Task: give the experimental result for N2H5Cl (orthorhombic).
Answer: unit cell a = 12.491 Å, b = 21.854 Å, c = 4.41 Å

Q: What unit cell has been measured for ZrSn (orthorhombic)?
A: a = 7.448 Å, b = 5.834 Å, c = 5.167 Å.

Q: What unit cell has been measured for CsZnYSe3 (orthorhombic, 153 K)?
A: a = 4.141 Å, b = 15.815 Å, c = 10.928 Å.

Task: give the experimental result for Ga3La5 (I4/mcm, Cr5B3 type).
Answer: unit cell a = 8.066 Å, c = 14.733 Å

Q: What unit cell has been measured for CeCr2.8Al9.2 (I4/mmm, ThMn12 type)?
A: a = 9.11 Å, c = 5.28 Å.

Task: give the experimental result for Ti0.54O0.46 (Fm-3m, rock-salt, approximate value, 46 atom % oxygen).
Answer: unit cell a = 4.18 Å

Q: What unit cell has been measured for Cd0.66Mn2.34Fe(PO4)3 (alluaudite type)?
A: a = 12.157 Å, b = 12.623 Å, c = 6.431 Å.

Task: give the experimental result for ZnO (P63mc, wurtzite, 300 K).
Answer: unit cell a = 3.25 Å, c = 5.21 Å

Task: give the experimental result for RbCl (fcc, 300 K).
Answer: unit cell a = 6.581 Å

Q: What unit cell has been measured for Cu2(OH)3Cl (R-3m, paratacamite)?
A: a = 13.68 Å, c = 13.98 Å.

Q: What unit cell has been measured for Cs3Gd2(NH2)9 (P63/mmc)?
A: a = 7.153 Å, c = 17.93 Å.

Task: give the experimental result for RuSe2 (Pa-3, pyrite type).
Answer: unit cell a = 5.935 Å

Q: What unit cell has been measured for Sr4Ce6(SiO4)6(OH)2 (P63/m, apatite)?
A: a = 9.67 Å, c = 7.14 Å.

Task: give the experimental result for Ca0.7Al2.6Si9.4O1.2N14.8 (trigonal).
Answer: unit cell a = 7.851 Å, c = 5.708 Å

Q: What unit cell has been measured for LaTa7O19 (P-6c2)?
A: a = 6.236 Å, c = 19.995 Å.

Task: give the experimental result for AgGaGe4Se10 (orthorhombic γ-phase).
Answer: unit cell a = 12.36 Å